{"formula": "Si3N4 (ceramic, hot-pressed NC-132, with sintering additive, uncorroded)", "source": "lab-measured", "shear modulus [GPa]": 121}
{"formula": "AlN (ceramic)", "source": "lab-measured", "shear modulus [GPa]": 140}
{"formula": "Al (along [100])", "source": "lab-measured", "shear modulus [GPa]": 29}
{"formula": "Cu (polycrystal, wire, before stretching)", "source": "lab-measured", "shear modulus [GPa]": 43}
{"formula": "Au (Fm-3m, fcc)", "source": "lab-measured", "shear modulus [GPa]": 26}
{"formula": "Y2Fe14B (isotropic material, 298 K)", "source": "lab-measured", "shear modulus [GPa]": 67}
{"formula": "NaCl (isotropic average from single-crystal constants, 750 K)", "source": "lab-measured", "shear modulus [GPa]": 11}
{"formula": "ZnO", "source": "lab-measured", "shear modulus [GPa]": 44}
{"formula": "SiC (ceramic, armour-grade tile, density 3.154 g/cm3)", "source": "lab-measured", "shear modulus [GPa]": 192}
{"formula": "Cu (along [100])", "source": "lab-measured", "shear modulus [GPa]": 77}
{"formula": "MnO (Fm-3m, manganosite, Hill average from single-crystal moduli, 298 K)", "source": "lab-measured", "shear modulus [GPa]": 68}
{"formula": "Yb", "source": "lab-measured", "shear modulus [GPa]": 9.9}